Values from experiment

- Pr0.7Gd0.3B4: Néel temperature (lab-measured) 21.5 K